Experimental results

Mn2Nd(AsO4)(OH)4 (Pban, at 589 nm, retzian-(Nd), natural, Nd partly replaced by Ce, La, Pr, greatest principal value) by measurement -> refractive index 1.798
MnTiO3 (at 589 nm, pyrophanite, single listed index) by measurement -> refractive index 2.48
Mg3Si2O5(OH)4 (Cm, at 589 nm, antigorite, middle principal value) by measurement -> refractive index 1.57
SiO2 (at 550 nm, aerosol material) by measurement -> refractive index 1.48
Ge (mean over 2.0-12 um range) by measurement -> refractive index 4
CdS (P63mc, at 600 nm, wurtzite, in the basal plane, 298 K) by measurement -> refractive index 2.493
LiScSi2O6 (at 589 nm, spodumene type, greatest principal value) by measurement -> refractive index 1.716
Nd2(SO4)3(H2O)8 (C2/c, middle principal value) by measurement -> refractive index 1.551
ZnSe (film, visible) by measurement -> refractive index 2.58
(NH4)2Co(SO4)2(H2O)6 (at 589 nm, least principal value) by measurement -> refractive index 1.489
Al2SiO4F2 (at 589 nm, topaz, colorless natural stone, greatest principal value) by measurement -> refractive index 1.62
FeSO4(H2O)5 (at 589 nm, greatest principal value) by measurement -> refractive index 1.539
Na8K2(SO4)5 (at 589 nm, aphthitalite, in the basal plane) by measurement -> refractive index 1.485
ZrSiO4 (I41/amd, at 590 nm, zircon, high zircon, along c) by measurement -> refractive index 2.015
AgCl (at 589 nm) by measurement -> refractive index 2.071
Sr1.1Al2.2Si1.8O8 (ceramic) by measurement -> refractive index 1.59